{"formula": "SiO2 (α-quartz)", "source": "measured", "Young's modulus [GPa]": 95}
{"formula": "Fe (α, bcc, along [100])", "source": "measured", "Young's modulus [GPa]": 135}
{"formula": "Al2O3 (sapphire, 293 K)", "source": "measured", "Young's modulus [GPa]": 380}
{"formula": "Al2O3 (R-3c, ceramic, corundum, sintered, density 3.8-3.9 g/cm3)", "source": "measured", "Young's modulus [GPa]": 357.94}
{"formula": "Ta2O5 (film, deposited film)", "source": "measured", "Young's modulus [GPa]": 140}
{"formula": "Ag0.809In0.142Cd0.049 (fcc, dynamic modulus, 573 K)", "source": "measured", "Young's modulus [GPa]": 68}
{"formula": "C (Fd-3m, diamond, 298 K)", "source": "measured", "Young's modulus [GPa]": 1200}
{"formula": "Si3N4 (ceramic, hot pressed, typical value, 1673 K)", "source": "measured", "Young's modulus [GPa]": 175}
{"formula": "Si (literature value, 1043 K)", "source": "measured", "Young's modulus [GPa]": 120}
{"formula": "Fe", "source": "measured", "Young's modulus [GPa]": 211.7}
{"formula": "Mg (polycrystal, annealed, commercial purity)", "source": "measured", "Young's modulus [GPa]": 44.816}
{"formula": "SiC (α, 298 K)", "source": "measured", "Young's modulus [GPa]": 467}